Experimental results

formula, source, activation energy of diffusion [kJ/mol]
"KAlSi3O8 (adularia, in air at 0.1 MPa, plate sample, for H, 773 to 1173 K)", measured, 172
"Cu2O (for Cu, 1073 to 1323 K)", measured, 151
"Pb (polycrystal, for Ag, 403 to 523 K)", measured, 60.3
"Cu0.8Zn0.2 (α, chemical interdiffusion coefficient, for Zn, 973 to 1183 K)", measured, 170.8
"Ag2S (for Ag, 473 to 723 K)", measured, 11.43
"Fe0.903Cr0.097 (for Fe, 848 to 998 K)", measured, 230.7
"Nb (Im-3m, bcc, for C)", measured, 141
"Mo (chemical diffusion, for N, 1573 to 2273 K)", measured, 108.9